Researchers measured Na2SO4 (V, 298 K) and found that its formation enthalpy is -330.9 kcal/mol.
Researchers measured N2H4(H2SO4) and found that its formation enthalpy is -227.8 kcal/mol.
Researchers measured OsP2 (298 K) and found that its formation enthalpy is -33 kcal/mol.
Researchers measured CoBr2(NH3)2 (rose, 298 K) and found that its formation enthalpy is -116 kcal/mol.
Researchers measured ThCl4 (298 K) and found that its formation enthalpy is -285 kcal/mol.
When SnBr2 (298 K) is measured, the formation enthalpy is -63.6 kcal/mol.
When B2O3 (crystalline, 298 K) is measured, the formation enthalpy is -304.1 kcal/mol.
Researchers measured Co(OH)2 (CdI2 type, 298 K) and found that its formation enthalpy is -131.2 kcal/mol.
Researchers measured Cr2N (hexagonal) and found that its formation enthalpy is -25.2 kcal/mol.
When Ir2S3 (298 K) is measured, the formation enthalpy is -58.4 kcal/mol.
When CoS0.89 (298 K) is measured, the formation enthalpy is -22.6 kcal/mol.
Researchers measured NbC0.5 (298 K) and found that its formation enthalpy is -23.3 kcal/mol.
When (NH4)2S2O8 (298 K) is measured, the formation enthalpy is -392.5 kcal/mol.
Researchers measured MgSO4(H2O)6 (298 K) and found that its formation enthalpy is -737.8 kcal/mol.
Researchers measured AlCl3 (298 K) and found that its formation enthalpy is -161 kcal/mol.
When MgSe (298 K) is measured, the formation enthalpy is -65.2 kcal/mol.
When W5Si3 (T1 tetragonal) is measured, the formation enthalpy is -30 kcal/mol.
When NaH (298 K) is measured, the formation enthalpy is -14.4 kcal/mol.
Researchers measured CrOCl and found that its formation enthalpy is -139 kcal/mol.
Researchers measured SnCl2 (291 K) and found that its formation enthalpy is -81.1 kcal/mol.
Researchers measured Sr3N2 (298 K) and found that its formation enthalpy is -91.4 kcal/mol.
Researchers measured FeSO4 and found that its formation enthalpy is -217.2 kcal/mol.
Researchers measured Li2B6O10 (polycrystal, 298 K) and found that its formation enthalpy is -1113.7 kcal/mol.
Researchers measured (NH3OH)2SO4 and found that its formation enthalpy is -281.9 kcal/mol.
When GdH2 is measured, the formation enthalpy is -46.9 kcal/mol.
Researchers measured Na2B4O7 (β, triclinic) and found that its formation enthalpy is -786.4 kcal/mol.
Researchers measured Ag2O (298 K) and found that its formation enthalpy is -7.02 kcal/mol.
When UN (298 K) is measured, the formation enthalpy is -70.6 kcal/mol.
When LaS2 (298 K) is measured, the formation enthalpy is -145 kcal/mol.
When CaSiO3 (pseudowollastonite, 298 K) is measured, the formation enthalpy is -388.9 kcal/mol.
Researchers measured LaIn3 (Pm-3m, AuCu3 type, 298 K) and found that its formation enthalpy is -49.94 kcal/mol.
When KF (NaCl type, 298 K) is measured, the formation enthalpy is -135.9 kcal/mol.